LiReO3 (R3c, powder, LiNbO3 type) | measured | unit cell a = 5.092 Å, c = 13.403 Å
TiAg (tetragonal) | measured | unit cell a = 4.104 Å, c = 4.077 Å
UGaNi (P-62m, Fe2P type, 298 K) | measured | unit cell a = 6.715 Å
Co (P63/mmc, ε, hcp) | measured | unit cell a = 2.507 Å, c = 4.069 Å
BiF3 (Fm-3m, BiF3 type) | measured | unit cell a = 5.853 Å
XeFSb2F11 (monoclinic) | measured | unit cell a = 8.07 Å, b = 9.55 Å, c = 7.33 Å
CdAl2Te4 (defect chalcopyrite, structure assignment marked uncertain, 298 K) | measured | unit cell a = 6.011 Å, c = 12.21 Å
Fe3Sb2 (NiAs type) | measured | unit cell a = 4.118 Å, c = 5.18 Å
BaTi0.94Zr0.06O3 (powder, cubic) | measured | unit cell a = 4.021 Å
FeSi2 (Fm-3m, γ, cubic CaF2 type, metastable phase) | measured | unit cell a = 5.43 Å
Tl8Nb22O59 (R-3m, rhombohedral) | measured | unit cell a = 7.51 Å, c = 43.29 Å
Ti8Ni3Ru18B8 (P4/mbm, 298 K) | measured | unit cell a = 17.527 Å, c = 2.965 Å
Pb0.5Th0.5VO4 (I41/amd, zircon) | measured | unit cell a = 7.415 Å, c = 6.578 Å
Cu2GeS3 (monoclinic, superstructure cell, unique axis c) | measured | unit cell a = 7.464 Å, b = 22.38 Å, c = 10.64 Å
CuFeO2 (R-3m, F5_1 type) | measured | unit cell a = 3.04 Å, c = 17.12 Å
NH4V(HPO4)2 (β) | measured | unit cell a = 5.201 Å, b = 8.738 Å, c = 14.398 Å
Ba(Ho0.5Nb0.5)O3 ((NH4)3FeF6 type ordered perovskite) | measured | unit cell a = 8.434 Å
Ag4Pb (hexagonal) | measured | unit cell a = 2.92 Å, c = 4.76 Å
ErMnO3 (orthorhombic perovskite (high-pressure phase), quenched from high pressure) | measured | unit cell a = 5.24 Å, b = 5.82 Å, c = 7.335 Å
LaYO3 (orthorhombic perovskite, 298 K) | measured | unit cell a = 5.877 Å, b = 6.087 Å, c = 8.493 Å
Ba(Ni0.5Re0.5)O3 (perovskite, (NH4)3FeF6 type) | measured | unit cell a = 8.04 Å
Mn3Zn0.96N (polycrystal, M_PTE antiferromagnetic, tetragonal, magnetic cell, sqrt2 x cubic a, 80 K) | measured | unit cell a = 5.495 Å
Al (Fm-3m, fcc, 298 K) | measured | unit cell a = 4.05 Å
Mg3(PO4)2B2O3(H2O)8 (lüneburgite) | measured | unit cell a = 10.1 Å, b = 7.62 Å, c = 9.81 Å
NiAs2 (orthorhombic) | measured | unit cell a = 5.772 Å, b = 5.834 Å, c = 11.421 Å
MoNb | measured | unit cell a = 3.213 Å
ICl2SbF6 (orthorhombic) | measured | unit cell a = 10.751 Å, b = 12.087 Å, c = 12.982 Å
Ga0.9In0.1 (alpha-U type, metastable phase, 80 K) | measured | unit cell a = 2.77 Å, b = 8.183 Å, c = 3.306 Å
Bi2Sr2CuO6 (Bi2201, orthorhombic) | measured | unit cell a = 5.37 Å, b = 5.36 Å, c = 24.6 Å
PbMoO4 (powder) | measured | unit cell a = 5.45 Å, b = 5.45 Å, c = 12.143 Å
ErGaO3 (orthorhombic perovskite-like) | measured | unit cell a = 5.239 Å, b = 5.527 Å, c = 7.522 Å
Ti2FeRuRh4B2 (P4/mbm, 298 K) | measured | unit cell a = 9.17 Å, c = 2.952 Å